Measured properties

Researchers measured GaAs (560 to 680 K) and found that its linear thermal expansion coefficient is 7.44 10⁻⁶/K.
When U (orthorhombic, mean up to 920 K) is measured, the linear thermal expansion coefficient is 19 10⁻⁶/K.
When SiO2 (amorphous, fused silica, 373 K) is measured, the linear thermal expansion coefficient is 0.5 10⁻⁶/K.
Researchers measured Ca0.025Mg2Al4.05Si4.95O18 (hexagonal cordierite (indialite structure), average over axes, (2a+c)/3, 298 to 1083 K) and found that its linear thermal expansion coefficient is 1.77 10⁻⁶/K.
When Bi (along c, 133 K) is measured, the linear thermal expansion coefficient is 15.9 10⁻⁶/K.
When Mg (polycrystal, recommended, averaged from single-crystal data, 500 K) is measured, the linear thermal expansion coefficient is 29.1 10⁻⁶/K.
Researchers measured Mg (polycrystal, 83 to 293 K) and found that its linear thermal expansion coefficient is 21.3 10⁻⁶/K.
Researchers measured BaLaCo2O6 (oxygen-deficient (O6-δ), 353 to 1173 K) and found that its linear thermal expansion coefficient is 24.3 10⁻⁶/K.
When Ru (hexagonal, in the basal plane, 323 K) is measured, the linear thermal expansion coefficient is 5.9 10⁻⁶/K.
When Cs0.89Fe3.9Si3.08Al0.02O10(OH)2 (C2/m, Cs-tetra-ferri-annite, along a*, 296 to 708 K) is measured, the linear thermal expansion coefficient is 0.7 10⁻⁶/K.
Researchers measured Zr (along c, 873 K) and found that its linear thermal expansion coefficient is 14.5 10⁻⁶/K.
Researchers measured Nd (P63/mmc, α-La type, 298 K) and found that its linear thermal expansion coefficient is 9.6 10⁻⁶/K.
Researchers measured Cu0.7Zn0.3 (polycrystal, 70Cu-30Zn brass) and found that its linear thermal expansion coefficient is 19.9 10⁻⁶/K.
Researchers measured Al2TiO5 (pseudobrookite, Cmcm setting, along b, 293 to 793 K) and found that its linear thermal expansion coefficient is 10.3 10⁻⁶/K.
Researchers measured Tl (200 K) and found that its linear thermal expansion coefficient is 26.7 10⁻⁶/K.
When Al2O3 (ceramic, 99% purity substrate) is measured, the linear thermal expansion coefficient is 6.7 10⁻⁶/K.